Values from experiment

- KH2PO4 (at 694.3 nm, d14): second-harmonic coefficient (measured) 0.43 pm/V
- LiIO3 (at 1060 nm, crystal class 6, d14): second-harmonic coefficient (measured) 0.31 pm/V
- LiIO3 (d33): second-harmonic coefficient (measured) -4.3 pm/V
- KH2PO4 (at 1064 nm, d36): second-harmonic coefficient (measured) 0.38 pm/V
- HgS (at 10600 nm, red, d11): second-harmonic coefficient (measured) 50.3 pm/V
- BaTiO3 (at 1058 nm, tetragonal, d33): second-harmonic coefficient (measured) -5.7 pm/V
- NH4H2PO4 (d25): second-harmonic coefficient (measured) 0.6 pm/V
- BaTiO3 (at 1058 nm, d31, 298 K): second-harmonic coefficient (measured) 14.4 pm/V